Values from experiment

SiO2 (amorphous, film, thermal oxide, with Si, SiO2's edge is higher) by measurement -> size of the conduction band offset 3.2 eV
GdAlO3 (film, hexagonal, with Si, GdAlO3's edge is higher) by measurement -> size of the conduction band offset 2.1 eV
Si (amorphous, film, hydrogenated a-Si:H on crystalline Si, n/p and p/n junctions, with Si) by measurement -> size of the conduction band offset 0.14 eV
HfO2 (film, derived assuming HfO2 gap of 5.8 eV, with Si, HfO2's edge is higher) by measurement -> size of the conduction band offset 1.3 eV
InAs (at the Gamma point, strained InAs well on AlSb, with AlSb, AlSb's edge is higher) by measurement -> size of the conduction band offset 2 eV
GaAs (film, n-n heterojunction, with Ga0.51In0.49P) by measurement -> size of the conduction band offset 0.22 eV
AlN (SiC is the 4H polytype, with SiC, AlN's edge is higher) by measurement -> size of the conduction band offset 1.7 eV
In0.52(Al0.9Ga0.1)0.48As (film, with In0.53Ga0.47As, In0.52(Al0.9Ga0.1)0.48As's edge is higher, 77 K) by measurement -> size of the conduction band offset 0.44 eV